Experimental results

- SiC (6H, acceptor, for Al): defect level above the valence band (experimental) 0.23 eV
- Ge (acceptor, neutral to singly negative, for Au): defect level above the valence band (experimental) 0.16 eV
- Si (double acceptor, first (neutral to singly negative) level, for Zn): defect level above the valence band (experimental) 0.31 eV
- GaAs (double acceptor, second ionization level, for Cu): defect level above the valence band (experimental) 0.47 eV